As measured, AlN ((0001) face, with GaN) is found to have a size of the conduction band offset of 1.5 eV.